Experiment gives Hg3Bi2S2Cl8 (monoclinic, X-ray density) a density of 5.7 g/cm³.

Experiments find that CeAl3(PO4)2(OH)6 (florencite) has a density of 3.6 g/cm³.

Experiment gives Ca(VO3)2(H2O)4 (P-1, rossite, calculated from X-ray cell) a density of 2.4 g/cm³.

Experiment gives U2N3 (bcc) a density of 11 g/cm³.

Experiments find that SiO2 (coesite, monoclinic) has a density of 2.9 g/cm³.

Experiment gives Na6Mg2(CrO4)(CO3)4 (artificial chromate analogue of tychite) a density of 2.5 g/cm³.

Experiments find that NbBr4 (orthorhombic) has a density of 4.7 g/cm³.

Experiment gives MgSiO3 (perovskite) a density of 4.1 g/cm³.

Experiments find that CaMgFe(PO4)2(OH)(H2O)4 (Pbca, segelerite, measured specific gravity) has a density of 2.7 g/cm³.

Experiments find that Mg2Sn (Fm-3m, antifluorite, solid at the melting point, 1051 K) has a density of 3.5 g/cm³.

Experiment gives W (near STP) a density of 19 g/cm³.

Experiment gives Rb2O (Fm-3m, fluorite) a density of 4 g/cm³.

Experiments find that CuCl2(H2O)2 (Pmna, eriochalcite, calculated from X-ray cell) has a density of 2.5 g/cm³.

Experiments find that Mg2(CO3)(OH)2(H2O)0.5 (P21/c, pokrovskite, calculated from X-ray cell) has a density of 2.6 g/cm³.

Experiment gives AlO(OH) (boehmite, printed as relative density) a density of 3 g/cm³.

Experiments find that Cr3B7O13I (F-43c, cubic boracite, from X-ray cell) has a density of 4.1 g/cm³.

Experiment gives KIO3 a density of 4 g/cm³.

Experiment gives Ni (99.98% pure, 293 K) a density of 8.9 g/cm³.

Experiments find that SiC (6H) has a density of 3.2 g/cm³.

Experiment gives BaFe12O19 (P63/mmc, magnetoplumbite (M-type), theoretical density from cell dimensions, 298 K) a density of 5.3 g/cm³.

Experiment gives Mg2(OH)2CO3(H2O)3 (artinite, specific gravity) a density of 2 g/cm³.

Experiments find that Cu2(OH)3Cl (Pnma, atacamite) has a density of 3.8 g/cm³.

Experiment gives Sb2S3 (stibnite) a density of 4.7 g/cm³.

Experiments find that Ti60Be35Si5 (amorphous, metallic glass) has a density of 3.9 g/cm³.